Au was studied experimentally, and its elastic constant C12 equals 164.5 GPa.

NaCl (cubic) was studied experimentally, and its elastic constant C12 equals 12.4 GPa.